Values from experiment

Experiments find that Ag2CO3 (298 K) has a standard entropy of 167.4 J/(mol K).
Experiment gives La (298 K) a standard entropy of 57.3 J/(mol K).
Experiments find that Mn2SiO4 (Pnma, olivine, 298 K) has a standard entropy of 155.9 J/(mol K).
Experiments find that Ba (298.15 K) has a standard entropy of 62.5 J/(mol K).
Experiments find that CaSO4(H2O)0.5 (298 K) has a standard entropy of 130.54 J/(mol K).
Experiments find that Ce2O3 (hexagonal, 298.15 K) has a standard entropy of 150.9 J/(mol K).
Experiment gives CaCO3 (marble (calcite), 298 K) a standard entropy of 92.9 J/(mol K).
Experiment gives ZnSe (α, third law, selected value, 298.15 K) a standard entropy of 71.94 J/(mol K).
Experiment gives KAlSi3O8 (P-1, microcline, 298 K) a standard entropy of 214.2 J/(mol K).
Experiments find that Ce (298.15 K) has a standard entropy of 72 J/(mol K).
Experiments find that AgNO3 (orthorhombic, 298 K) has a standard entropy of 140.9 J/(mol K).
Experiments find that H2SiO3 (298 K) has a standard entropy of 133.9 J/(mol K).